Experimental results

Task: give the experimental result for KH2AsO4 (at 690 nm, d25).
Answer: second-harmonic coefficient 0.52 pm/V

Q: What second-harmonic coefficient has been measured for LiNbO3 (at 1064 nm, d33, absolute value, doped 5 mol% MgO)?
A: 25 pm/V.

Q: What second-harmonic coefficient has been measured for BaTiO3 (at 1064.2 nm, tetragonal, d31)?
A: 15.7 pm/V.

Task: give the experimental result for LiIO3 (P63, at 1060 nm, d31).
Answer: second-harmonic coefficient -5 pm/V

Task: give the experimental result for LiB3O5 (at 1064 nm, d24).
Answer: second-harmonic coefficient 0.74 pm/V

Task: give the experimental result for BaTiO3 (at 1064 nm, tetragonal 4mm, d33).
Answer: second-harmonic coefficient 6.8 pm/V

Q: What second-harmonic coefficient has been measured for LiB3O5 (d15)?
A: 0.85 pm/V.

Task: give the experimental result for NaNO2 (at 1152.3 nm, d32, relative to KDP d36).
Answer: second-harmonic coefficient -1.313 pm/V

Q: What second-harmonic coefficient has been measured for KNbO3 (at 1064 nm, orthorhombic, d31)?
A: -12.88 pm/V.

Q: What second-harmonic coefficient has been measured for NaClO3 (at 694.3 nm, d14)?
A: 0.43 pm/V.

Task: give the experimental result for K2La(NO3)5(H2O)2 (d32).
Answer: second-harmonic coefficient -1.1 pm/V

Task: give the experimental result for KH2PO4 (at 1150 nm, d36).
Answer: second-harmonic coefficient 0.48 pm/V

Q: What second-harmonic coefficient has been measured for LiIO3 (P63, d31 = d15)?
A: 4.4 pm/V.

Task: give the experimental result for Ag3SbS3 (R3c, at 10600 nm, pyrargyrite, d31).
Answer: second-harmonic coefficient 7.8 pm/V

Q: What second-harmonic coefficient has been measured for LiNbO3 (at 1313 nm, d31, doped with 5% MgO)?
A: 3.4 pm/V.

Task: give the experimental result for RbTiOPO4 (d32).
Answer: second-harmonic coefficient 4.1 pm/V